ZrO2 (ceramic, tetragonal, Y2O3-stabilised (Y-TZP), 293 K) by measurement -> thermal conductivity 2.5 W/(m K)
Sn (β, 273 to 373 K) by measurement -> thermal conductivity 67 W/(m K)
Hf0.60Zr0.25Ti0.15NiSn0.975Sb0.025 (F-43m, half-Heusler, 298 K) by measurement -> thermal conductivity 6.4 W/(m K)
PbO (ceramic, bulk density 7.98 g/cm3, 310.9 K) by measurement -> thermal conductivity 2.8 W/(m K)
Ga (along b, 80 K) by measurement -> thermal conductivity 98 W/(m K)
Pb (pure, 273 K) by measurement -> thermal conductivity 35 W/(m K)
BiSbTe3 (p-type, PbI2-doped, 350 K) by measurement -> thermal conductivity 1.4 W/(m K)
CsI (332 K) by measurement -> thermal conductivity 1.1 W/(m K)
Ag0.95Pd0.05 by measurement -> thermal conductivity 222 W/(m K)
BeO (P63mc, ceramic, wurtzite, pure dense sintered body, 273 K) by measurement -> thermal conductivity 302 W/(m K)
Al2O3 (ceramic, 99% alumina, sintered, not fully dense, 373 K) by measurement -> thermal conductivity 23 W/(m K)
In (polycrystal, 400 K) by measurement -> thermal conductivity 75 W/(m K)
Bi2S3 (polycrystal, 3.5e+19 carriers per cm³, lattice part, doped with 1.0 mol% PbBr2, 298 K) by measurement -> thermal conductivity 0.83 W/(m K)
Yb0.05Y0.95AlO3 (along b, 100 K) by measurement -> thermal conductivity 25 W/(m K)
Al2O3 (R-3c, corundum (ruby), ruby, about 0.05% Cr; 60-deg orientation, 273 K) by measurement -> thermal conductivity 46 W/(m K)
Pb (fcc, 293 K) by measurement -> thermal conductivity 35 W/(m K)
Ce (fcc, 293 K) by measurement -> thermal conductivity 11 W/(m K)
ZrC0.94 (ceramic, 4.3% porosity, 2000 K) by measurement -> thermal conductivity 22 W/(m K)
Al2SiO5 (andalusite, average of literature measurements, mostly 20-35 C, 298 K) by measurement -> thermal conductivity 7.1 W/(m K)
Cu (typical value) by measurement -> thermal conductivity 400 W/(m K)
Au (298 K) by measurement -> thermal conductivity 294 W/(m K)
PbS (300 K) by measurement -> thermal conductivity 2.5 W/(m K)
Te (bulk, lattice part, along c, 300 K) by measurement -> thermal conductivity 2.9 W/(m K)
Mg2SiO4 (Pnma, forsterite) by measurement -> thermal conductivity 5.1 W/(m K)
Al2O3 (bulk) by measurement -> thermal conductivity 27 W/(m K)
Mo (99.84% pure, 373 K) by measurement -> thermal conductivity 137 W/(m K)
SiC (β) by measurement -> thermal conductivity 120 W/(m K)
GdB6 (Pm-3m, CaB6 type) by measurement -> thermal conductivity 20 W/(m K)
Al2O3 (373 K) by measurement -> thermal conductivity 29 W/(m K)
C (monolayer, graphene, suspended, CVD-grown, in the basal plane, 350 K) by measurement -> thermal conductivity 2500 W/(m K)
ZrB2 (ceramic, pressureless sintered, density 5.60 g/cm3, 298 K) by measurement -> thermal conductivity 56 W/(m K)
Ca0.97Bi0.03MnO3 (ceramic, perovskite, 973 K) by measurement -> thermal conductivity 1.4 W/(m K)